formula, source, electron mobility [cm²/(V s)]
"InSb (undoped bulk, 298 K)", lab-measured, 77000
"Pb0.83Sn0.17Te (film, 2.5e+17 carriers per cm³, n-type, on mica, Hall, 77 K)", lab-measured, 14300
"CuInSe2 (film, 3.1e+14 carriers per cm³, n-type, close-spaced vapor transport layer)", lab-measured, 18
"Te (A8, 360 K)", lab-measured, 1100
"GaP (n-type, solution grown with excess Ga2O3 (O-doped), Hall, 1000 K)", lab-measured, 12
"KNbO3 (intrinsic, along the polar axis, along c)", lab-measured, 0.5
"Sb2Se3 (Pnma, orthorhombic)", lab-measured, 15
"CdS (n-type, approximate)", lab-measured, 250